Experiment gives Fe2SiO4 (Pnma, Fe I site, for Fe, 4.2 K) an ordered moment of 4 μB.
Experiment gives Mn3O4 (I41/amd, hausmannite, octahedral B site, for Mn, 29 K) an ordered moment of 3 μB.
Experiments find that Cr (Im-3m, bcc, antiferromagnetic, approximate, for Cr) has an ordered moment of 0.6 μB.
Experiment gives URu2Si2 (sample-average moment, for U) an ordered moment of 0.023 μB.
Experiment gives Nd2Fe12Si2BH1.9 (P42/mnm, 16k1 site, for Fe, 2 K) an ordered moment of 2.5 μB.
Experiment gives Mn2.85Ga1.15 (I4/mmm, DO22, Mn II site, antiparallel to Mn I, for Mn) an ordered moment of 1.6 μB.
Experiment gives NdMg3 (Fm-3m, DO3, for Nd, 2 K) an ordered moment of 1.3 μB.
Experiments find that CrN (for Cr, 77 K) has an ordered moment of 2.4 μB.
Experiment gives PrBa2Cu2.96Ga0.04O7 (powder, saturation, for Pr) an ordered moment of 0.7 μB.
Experiments find that Dy3Al5O12 (garnet, extrapolated to 0 K, for Dy) has an ordered moment of 9.5 μB.
Experiment gives Mn (α, site I, noncollinear antiferromagnetic state, Freeman-Watson form factor, for Mn) an ordered moment of 2.3 μB.
Experiment gives HoCoO3 (Pnma, for Ho, 1.5 K) an ordered moment of 7 μB.
Experiments find that Fe4N (Pm-3m, γ' antiperovskite, corner site Fe I, for Fe) has an ordered moment of 3 μB.
Experiments find that Fe2SiO4 (Pnma, fayalite, M2 site, for Fe, 50 K) has an ordered moment of 3.4 μB.
Experiment gives KCuF3 (P4/mbm, tetragonal D4h^5, for Cu, 4.2 K) an ordered moment of 0.45 μB.
Experiments find that CeAg2In (Fm-3m, L2_1 (Heusler), for Ce) has an ordered moment of 0.97 μB.